Values from experiment

According to lab measurements, Zn0.3Fe2.7O4 (powder, spinel, relative to alpha-Fe at room temperature, octahedral B site, magnetic component, for Fe, 298 K) has an isomer shift of 0.54 mm/s.
According to lab measurements, Sn0.01Fe2.99O4 (ceramic, spinel, relative to BaSnO3 source, for Sn, 298 K) has an isomer shift of 0.2 mm/s.
In the laboratory, Fe0.33TiS2 (against Fe metal, for Fe, 300 K) shows an isomer shift of 0.76 mm/s.
According to lab measurements, Fe (Fm-3m, fcc, against alpha-Fe; precipitates in annealed Fe79Zr7B12Cu2, for Fe) has an isomer shift of -0.06 mm/s.
In the laboratory, NiTeO4 (against 125I/Cu, for Te, 80 K) shows an isomer shift of -0.78 mm/s.
According to lab measurements, SnBr2 (relative to grey Sn, for Sn) has an isomer shift of 1.9 mm/s.
According to lab measurements, OsO4 (36.2 keV line of 189Os, relative to 189Ir metal source, for Os) has an isomer shift of -3.6 mm/s.
In the laboratory, Fe4(Fe(CN)6)3 (insoluble Prussian blue, low-spin Fe(II) site, relative to Fe metal, for Fe, 1.6 K) shows an isomer shift of 0.04 mm/s.
According to lab measurements, Fe3O4 (powder, inverse spinel (magnetite), B site, relative to α-Fe at 298 K, for Fe, 298 K) has an isomer shift of 0.63 mm/s.
In the laboratory, Mo (relative to Ta metal; 181Ta from W in Mo host, for Ta) shows an isomer shift of -23 mm/s.
In the laboratory, SnCl2 (relative to CaSnO3 at RT, for Sn, 76 K) shows an isomer shift of 4.1 mm/s.
According to lab measurements, Na0.26Ca0.74Al1.74Si2.26O8 (plagioclase, against metallic iron at 295 K, trace Fe2+ at Ca sites, natural sample, for Fe, 77 K) has an isomer shift of 1.3 mm/s.
According to lab measurements, (NH4)2WO2S2 (against W metal at 10 K, 100.1 keV transition, for W, 10 K) has an isomer shift of -0.041 mm/s.
In the laboratory, Nb (relative to alpha-Fe; dilute 57Fe source atoms in this host, sign converted to absorber convention, for Fe, 298 K) shows an isomer shift of -0.015 mm/s.
In the laboratory, NpBr3 (relative to NpO2, for Np, 4.2 K) shows an isomer shift of 41 mm/s.
According to lab measurements, SrTeO3 (against 125I/Cu, for Te, 80 K) has an isomer shift of 0.66 mm/s.